{"formula": "CaF2 (Fm-3m, fluorite, for Ca-F)", "source": "experimental", "bond length [Å]": 2.37}
{"formula": "Co (P63/mmc, hcp, average over the differing neighbour directions in hcp, for Co-Co, 293 K)", "source": "experimental", "bond length [Å]": 2.5}
{"formula": "Y (Im-3m, β, bcc, for Y-Y, 1751 K)", "source": "experimental", "bond length [Å]": 3.55}
{"formula": "Pu2Co (P321, Fe2P type, Co-rich limit, for Pu-Co)", "source": "experimental", "bond length [Å]": 2.72}